{"formula": "Pb0.98Sr0.02((Zr0.53Ti0.47)0.98Al0.01Nb0.01)O3 (ceramic)", "source": "measured", "ferroelectric Curie temperature [°C]": 350}